Values from experiment

composition	density (experimental) [g/cm³]
Be3Al2(SiO3)6 (beryl, aquamarine variety)	2.69
GaAs (semi-insulating)	5.32
YbCl3 (C2/m, monoclinic)	3.98
Ca3(AsO4)2(H2O)11 (P-1, phaunouxite, calculated from X-ray cell)	2.294
Hg3SiS2F6 (α, orthorhombic, calculated from X-ray cell)	6.607
Au (293 K)	19.33
Pu (β, 423 K)	17.8
MnS2 (hauerite, natural mineral, specific gravity, 2.62% Fe)	3.47
K2Mn(SeO4)2(H2O)2	3.07
Ni(OH)Cl (C19 type, hexagonal 6-layer cell)	3.55
CuErPbS3 (orthorhombic, calculated from X-ray cell)	6.932
Pb5(VO4)2(CrO4)2(H2O) (cassedanneite, X-ray density)	6.45
TlBr	7.6
Nd3Fe27.0V2.0 (C2/m, powder)	7.685
SrF2 (Fm-3m, CaF2 type)	4.18
CoSb3 (Im-3, skutterudite, 298 K)	7.64
GaSe (hexagonal lamellar)	5.01
Cu2(OH)3Cl (Pnma, atacamite)	3.77
B2O3 (amorphous, vitreous, quenched glass, 295 K)	1.81
Ag3AsS3 (R3c, proustite, X-ray density, 299 K)	5.595
CaMnFe4(PO4)4(OH)2(H2O)8 (P2/c, jahnsite-(CaMnFe))	2.88
Ni3N2	7.52
Li2Mg2Si2S6 (calculated from X-ray cell)	2.367
BaTiO3 (hexagonal)	5.806